Measured properties

Pd0.9286Al0.0345Ru0.0369 (polycrystal, fcc solid solution, annealed) | measured | density 11.4 g/cm³
MgO (Fm-3m, periclase, theoretical density, 298 K) | measured | density 3.584 g/cm³
BaSn0.77Ti0.23Si3O9 (P-6c2, pabstite, natural) | measured | density 4.03 g/cm³
Pb4In9S17 (orthorhombic) | measured | density 5.9 g/cm³
Fe2TiO4 (Fd-3m, ulvöspinel, calculated from X-ray cell) | measured | density 4.771 g/cm³
NaAl3(PO4)2(OH)4 (brazilianite, from specific gravity) | measured | density 2.94 g/cm³
MgCO3 (R-3c, magnesite) | measured | density 3 g/cm³
Mn3Al2Si3O12 (Ia-3d, spessartine garnet, natural mineral) | measured | density 4.2 g/cm³
Al2SiO4F2 (topaz, white and blue natural topaz) | measured | density 3.56 g/cm³
O2 (α) | measured | density 1.53 g/cm³
CuFeS2 | measured | density 4.2 g/cm³
MoB (δ, tetragonal) | measured | density 8.77 g/cm³
CaAl18(PO4)12(OH)20(H2O)28 (matulaite) | measured | density 2.33 g/cm³
CaSi2 (I41/amd, α-ThSi2 type, high-pressure high-temperature synthesised form) | measured | density 2.58 g/cm³
Cr3C2 (orthorhombic, theoretical (fully dense)) | measured | density 6.66 g/cm³
Be(NO3)2(H2O)4 (298 K) | measured | density 1.557 g/cm³